[experimental] GeO2 (P42/mnm, rutile, along c): refractive index = 2.075
[experimental] RbH2AsO4 (at 750 nm, tetragonal, along c): refractive index = 1.5184
[experimental] CuGaSe2 (at 2000 nm, tetragonal, in the basal plane): refractive index = 2.743
[experimental] CdGeP2 (I-42d, at 2000 nm, chalcopyrite, in the basal plane): refractive index = 3.2255
[experimental] Na0.702Ca0.298Al1.298Si2.702O8 (at 589 nm, plagioclase (oligoclase), high-temperature, greatest principal value): refractive index = 1.551
[experimental] Na4AlBeSi4O12Cl (at 589 nm, tugtupite, greatest principal value): refractive index = 1.502
[experimental] S (at 589 nm, orthorhombic, least principal value): refractive index = 1.95
[experimental] Au (at 633 nm): refractive index = 0.1828
[experimental] ZnS (P63mc, wurtzite, far infrared, below TO phonon (static), 298 K): refractive index = 3.1
[experimental] Al2O3 (R-3c, at 546.1 nm, ruby, ruby, 0.05 wt% Cr, along c, 295 K): refractive index = 1.7626
[experimental] Hg2Cl2 (at 535 nm, tetragonal, in the basal plane): refractive index = 1.9908
[experimental] Na2TiF6 (at 589 nm, in the basal plane): refractive index = 1.419
[experimental] NiO (in the visible, 298 K): refractive index = 2.26
[experimental] Be(OH)2 (behoite (β), mean or single listed index): refractive index = 1.544
[experimental] Y3Al5O12 (Ia-3d, ceramic, garnet, 1.1 at% Nd, 99.98% dense): refractive index = 1.808
[experimental] La2O3 (film, at 550 nm): refractive index = 1.9
[experimental] H2O (at 589 nm, ice, along c): refractive index = 1.307
[experimental] Si (film, infrared, transparent 1.1-10 um): refractive index = 3.5
[experimental] Nb (at 124 nm): refractive index = 1.18
[experimental] LiNbO3 (at 3390 nm, in the basal plane): refractive index = 2.147
[experimental] AlAsO4(H2O)2 (at 589 nm, mansfieldite, middle principal value): refractive index = 1.624
[experimental] SrF2 (Pnma, at 589 nm, PbCl2 type): refractive index = 1.482
[experimental] Cu(UO2)2(AsO4)2(H2O)8 (at 589 nm, metazeunerite, water content given as 5-8 H2O, along c): refractive index = 1.63
[experimental] ZnS (polycrystal, at 600 nm, CVD standard grade, mixed cubic and hexagonal): refractive index = 2.36
[experimental] AlSb (at 5000 nm, cubic): refractive index = 3.2
[experimental] Ca3Si(OH)6(CO3)(SO4)(H2O)12 (at 589 nm, thaumasite, single listed value): refractive index = 1.507
[experimental] Mg2B6O11(H2O)15 (at 589 nm, inderite, greatest principal value): refractive index = 1.505
[experimental] Mn5(AsO3OH)2(AsO4)2(H2O)10 (P-1, at 589 nm, geigerite, greatest principal value): refractive index = 1.66
[experimental] SiC (at 4000 nm, CVD material, 298 K): refractive index = 2.489
[experimental] Ca4Al2SO4(OH)12(H2O)6 (at 589 nm, in the basal plane): refractive index = 1.517
[experimental] KNbO3 (at 632.8 nm, along b): refractive index = 2.329
[experimental] SrO (at 589 nm): refractive index = 1.871